Experimental results

As measured, PtO (tetragonal, PtS type) is found to have a unit cell of a = 3.05 Å, c = 5.35 Å. As measured, Fe10Si2C3 is found to have a unit cell of a = 11.7 Å, c = 10.8 Å. TiCu3 (β, oP8) was studied experimentally, and its unit cell equals a = 5.16 Å, b = 4.35 Å, c = 4.53 Å. As measured, NiFeCrO4 (Fd-3m, spinel) is found to have a unit cell of a = 8.3 Å. As measured, FeSe2 (Pa-3, pyrite, synthesized under high pressure) is found to have a unit cell of a = 5.78 Å. Li12Zn2(GeO4)4 (powder, γII-Li3PO4 type) was studied experimentally, and its unit cell equals a = 10.88 Å, b = 6.25 Å, c = 5.16 Å. Na0.9Ca0.1Al1.1Si2.9O8 (plagioclase, triclinic, synthesized 30 C below solidus) was studied experimentally, and its unit cell equals a = 8.15 Å, b = 12.87 Å, c = 7.11 Å. Pt3Zn2Cd4 (Fd-3m, powder, Ti2Ni type) was studied experimentally, and its unit cell equals a = 11.87 Å. As measured, PdSnTe (orthorhombic) is found to have a unit cell of a = 6.5 Å, b = 6.48 Å, c = 6.47 Å. LaSrAlO4 was studied experimentally, and its unit cell equals a = 3.75 Å, c = 12.63 Å. As measured, BaSi2O5 is found to have a unit cell of a = 4.63 Å, b = 7.69 Å, c = 13.53 Å. Cu0.5Fe0.9Rh1.6S4 (spinel) was studied experimentally, and its unit cell equals a = 9.82 Å. OsO2 (P42/mnm, rutile) was studied experimentally, and its unit cell equals a = 4.51 Å, c = 3.19 Å. Ti (P6/mmm, ω, metastable, recovered from high pressure, 298 K) was studied experimentally, and its unit cell equals a = 4.62 Å, c = 2.81 Å. Fe0.7Al1.3GeO5 (powder, kyanite, 298 K) was studied experimentally, and its unit cell equals a = 7.32 Å, b = 8.14 Å, c = 5.76 Å. As measured, WB2 (film, hexagonal) is found to have a unit cell of a = 3.09 Å, c = 3.04 Å. CF (monolayer, fluorographene, exfoliated or fluorinated graphene, C1F1) was studied experimentally, and its unit cell equals a = 2.48 Å. BaNa(P3O9)(H2O)3 was studied experimentally, and its unit cell equals a = 7.04 Å, b = 9.05 Å, c = 9.88 Å. As measured, NH4NO3 (IV) is found to have a unit cell of a = 5.75 Å. As measured, CsInP2O7 is found to have a unit cell of a = 7.74 Å, b = 10.32 Å, c = 8.59 Å. TiCo2 (P63/mmc, C36, Co-rich) was studied experimentally, and its unit cell equals a = 4.73 Å, c = 15.42 Å. Cs2SnCl6 (Fm-3m, K2PtCl6 type) was studied experimentally, and its unit cell equals a = 10.36 Å. As measured, Al2SiO5 (kyanite, 1073 K) is found to have a unit cell of a = 7.17 Å, b = 7.89 Å, c = 5.62 Å. As measured, Gd4O4Se3 (powder, orthorhombic) is found to have a unit cell of a = 8.37 Å, b = 12.64 Å, c = 3.88 Å. MgZn2 (η', distorted Ni2In (B8_2) type, precipitate in Al-Zn-Mg alloy) was studied experimentally, and its unit cell equals a = 4.97 Å, b = 5.54 Å, c = 4.97 Å. PbWO4 (I41/a, powder, scheelite, 623 K) was studied experimentally, and its unit cell equals a = 5.48 Å, c = 12.13 Å. As measured, Ba7.98Ga15.81Cu0.06Sn30.18 (I-43m, type-VIII clathrate, 300 K) is found to have a unit cell of a = 11.6 Å. As measured, NaYGeO4 (γ-Ca2SiO4 type, Pbn2_1 setting) is found to have a unit cell of b = 11.49 Å, c = 6.49 Å. HoMg (Pm-3m, CsCl type) was studied experimentally, and its unit cell equals a = 3.76 Å. Ba2ScIrO6 (P63/mmc, hexagonal BaTiO3 type) was studied experimentally, and its unit cell equals a = 5.79 Å, c = 14.6 Å. As measured, DyMn2 (Fd-3m, C15) is found to have a unit cell of a = 7.59 Å. MgSO3(H2O)6 (R3) was studied experimentally, and its unit cell equals a = 8.84 Å, c = 9.08 Å.